Measured properties

formula	unit cell (experimental)
Rb3Bi (Fm-3m, BiF3 type, high-temperature phase, above 503 K)	a = 8.98 Å
K2MnF4 (I4/mmm, K2NiF4 type)	a = 4.17 Å, c = 13.27 Å
VN	a = 4.13 Å
BaTi0.9Zr0.1O3 (ceramic, tetragonal)	a = 4 Å, c = 4.03 Å